Values from experiment

compound, source, Curie temperature [°C]
Sm3Fe5O12 (garnet), experimental, 305
Tb, experimental, -52